CuInSe2 (I-42d, chalcopyrite) | experimental | melting point 986 °C